Researchers measured Ba (0 K) and found that its Debye temperature is 110.5 K.
Researchers measured Cr2AlC (211 MAX phase, elastic) and found that its Debye temperature is 644 K.